Reported measurements

formula & method & refractive index \\
\hline
MgSO4(H2O)7 (at 589 nm, epsomite, middle principal value) & experiment & 1.46 \\
MnWO4 (at 589 nm, greatest principal value) & experiment & 2.283 \\
SbTaO4 (at 589 nm, stibiotantalite, middle principal value) & experiment & 2.383 \\
CaAl2Si2O8 (P6/mmm, at 589 nm, dmisteinbergite, in the basal plane) & experiment & 1.575 \\
SiO2 (at 630 nm, point group 32, in the basal plane) & experiment & 1.546 \\
NaCl (optical range) & experiment & 1.5 \\
CaCO3 (R-3c, at 1230 nm, calcite, in the basal plane) & experiment & 1.64 \\
LiNbO3 (at 3391.3 nm, congruent composition, absolute index (relative to vacuum), along c, 293 K) & experiment & 2.0822 \\
Na2Si2O5 (at 589 nm, α, high-temperature orthorhombic, middle principal value) & experiment & 1.505 \\
GaAs (F-43m, at 590 nm, zinc blende, 300 K) & experiment & 3.9 \\
CaAl12O19 (at 589 nm, hexagonal, in the basal plane) & experiment & 1.757 \\
Mn(OH)2 (P-3m1, at 589 nm, pyrochroite, along c) & experiment & 1.681 \\